When PbBiO2Br is measured, the band gap is 2.47 eV.
When K3WO3F3 (monoclinic, minimum energy of interband transitions, 298 K) is measured, the band gap is 4.3 eV.
When CuInSe2 (I-42d, chalcopyrite, direct, approximate) is measured, the band gap is 1.0 eV.
When Cs2Au2Br6 is measured, the band gap is 1.6 eV.
Researchers measured CuInSe2 (chalcopyrite, direct) and found that its band gap is 1.05 eV.
Researchers measured Ag2SrSiS4 (tetragonal) and found that its band gap is 2.08 eV.
When ZnS (300 K) is measured, the band gap is 3.68 eV.
When Cu2S (film, chalcocite, unclear whether indirect, direct or mixed) is measured, the band gap is 1.2 eV.
When Si (bulk, approximate value) is measured, the band gap is 1.16 eV.
When BiCuSeO (tetragonal, ZrSiCuAs type) is measured, the band gap is 0.8 eV.
Researchers measured TmSe0.60Te0.40 (approximate, 4f-5d gap) and found that its band gap is 0.04 eV.
When In2Te3 (F-43m, α, cubic) is measured, the band gap is 1.02 eV.
Researchers measured In2Te3 (α, electrical, 300 K) and found that its band gap is 1.12 eV.
Researchers measured CuI (direct, 300 K) and found that its band gap is 2.94 eV.
When ZnTe (F-43m, sphalerite, 298 K) is measured, the band gap is 2.26 eV.
Researchers measured Tl3TaS4 (I-43m) and found that its band gap is 2.6 eV.
When SnSe (Pnma, indirect) is measured, the band gap is 0.9 eV.
Researchers measured GaP (indirect, approximate) and found that its band gap is 2.26 eV.
Researchers measured Si (approximate value, 300 K) and found that its band gap is 1.15 eV.
Researchers measured GaP (0 K) and found that its band gap is 2.35 eV.
When GaFeO3 (approximate value) is measured, the band gap is 2.3 eV.
Researchers measured LiF and found that its band gap is 14.4 eV.
When C (amorphous, film, sputtered a-C, hydrogen-free, 5% sp3) is measured, the band gap is 0.5 eV.
Researchers measured CuInSe2 (listed with 7.7 K photoluminescence data) and found that its band gap is 1.03 eV.